Experimental results

BaCl2 (298.15 K) | lab-measured | standard entropy 130 J/(mol K)
Sr(ClO4)2 | lab-measured | standard entropy 248 J/(mol K)
Re (298 K) | lab-measured | standard entropy 37 J/(mol K)
CuI (cubic) | lab-measured | standard entropy 97 J/(mol K)